When Sb is measured, the melting point is 630 °C.
Researchers measured NaNH2 (Fddd) and found that its melting point is 208 °C.
When K2Se is measured, the melting point is 800 °C.
When BaSe (cubic) is measured, the melting point is 1830 °C.
When RhSi (high-temperature phase) is measured, the melting point is 1450 °C.
Researchers measured HgGa2S4 (reported as congruent) and found that its melting point is 880 °C.
When La0.3Sr0.7Al0.65Ta0.35O3 (cubic perovskite) is measured, the melting point is 1840 °C.
When Y2O3 is measured, the melting point is 2430 °C.
Researchers measured H2SO4(SO3) and found that its melting point is 35 °C.
Researchers measured ZnSb and found that its melting point is 544 °C.
Researchers measured Th3N4 and found that its melting point is 2100 °C.
When MnAlF5 (incongruent (peritectic)) is measured, the melting point is 875 °C.